Values from experiment

| formula | static permittivity, measured |
|---|---|
| Bi2Fe4O9 (combustion-synthesised material) | 10 |
| GaAs (at THz frequencies) | 13.2 |
| La2O3 | 21 |
| PbNb2O6 (ceramic, piezoelectric ceramic) | 250 |